[experimental] YAlO3 (Nd-doped laser crystal, along c): linear thermal expansion coefficient = 11 10⁻⁶/K
[experimental] BaTiO3 (cubic, 473 K): linear thermal expansion coefficient = 9.4 10⁻⁶/K
[experimental] U (beta, tetragonal high-temperature phase, along a): linear thermal expansion coefficient = 23 10⁻⁶/K
[experimental] Ti (573 K): linear thermal expansion coefficient = 8.9 10⁻⁶/K
[experimental] AlN (hexagonal): linear thermal expansion coefficient = 4.5 10⁻⁶/K
[experimental] ZnAl2O4 (293 to 1173 K): linear thermal expansion coefficient = 7 10⁻⁶/K
[experimental] Al2O3 (ceramic, 99.5% alumina, 298 to 573 K): linear thermal expansion coefficient = 7 10⁻⁶/K
[experimental] Ce0.5Yb0.5O1.75 (Fm-3m, fluorite, 293 to 1473 K): linear thermal expansion coefficient = 12.32 10⁻⁶/K
[experimental] Ag: linear thermal expansion coefficient = 19.17 10⁻⁶/K
[experimental] ThO2 (293 to 1473 K): linear thermal expansion coefficient = 9.55 10⁻⁶/K
[experimental] Si (473 K): linear thermal expansion coefficient = 3.4 10⁻⁶/K
[experimental] MoSi2 (773 K): linear thermal expansion coefficient = 7.8 10⁻⁶/K
[experimental] Be (in the basal plane, 291 to 727 K): linear thermal expansion coefficient = 15.7 10⁻⁶/K
[experimental] GdRu4P12 (Im-3, skutterudite, 150 to 300 K): linear thermal expansion coefficient = 5.4 10⁻⁶/K
[experimental] SiC (ceramic, sintered): linear thermal expansion coefficient = 4.8 10⁻⁶/K
[experimental] PbTe (Fm-3m, powder, rocksalt, 300 K): linear thermal expansion coefficient = 19.6 10⁻⁶/K
[experimental] ZrMo2O8 (Pa-3, cubic γ, 11 to 573 K): linear thermal expansion coefficient = -5 10⁻⁶/K
[experimental] As (300 K): linear thermal expansion coefficient = 15.5 10⁻⁶/K
[experimental] B2O3 (amorphous, glass with 0.01 mol% Na2O, 293 to 323 K): linear thermal expansion coefficient = 14.93 10⁻⁶/K
[experimental] BN (ceramic, hexagonal, hot-pressed, 97% BN, perpendicular to molding pressure, 297 to 623 K): linear thermal expansion coefficient = 0.59 10⁻⁶/K
[experimental] Au (100 K): linear thermal expansion coefficient = 11.9 10⁻⁶/K
[experimental] MgO (293 K): linear thermal expansion coefficient = 11.8 10⁻⁶/K
[experimental] Sr (Fm-3m, fcc, 293 K): linear thermal expansion coefficient = 23 10⁻⁶/K
[experimental] Ti (α, in the basal plane, 273 to 973 K): linear thermal expansion coefficient = 11.03 10⁻⁶/K